Experimental results

formula, source, work function [eV]
"Au (film, ultra-high vacuum)", measured, 5.1
In2Se3 (isolated thin layered sample), measured, 4.3
"Dy2O3 (apparent, from Richardson plot)", measured, 2.1
"LaB6 ((100) face, approximate)", measured, 2.5
"Na (film, bcc, layer deposited on W(111))", measured, 2.26
"Ta (Im-3m, A2)", measured, 4.1
Zr (above the allotropic transition point), measured, 4.13
"Ta (Im-3m, bcc, thermal work function)", measured, 4.25
"Fe (Im-3m, bcc)", measured, 4.6
"W (film, capacitor top electrode)", measured, 4.75
Mn (approximate value), measured, 4
Pd, measured, 4.85
"U (film, film thicker than 15 atomic layers)", measured, 3.47
"LaB6 ((100) face, read from a figure, 1073 K)", measured, 2.6
"Ta (Im-3m, bcc)", measured, 4.13
TiN (2000 K), measured, 3.75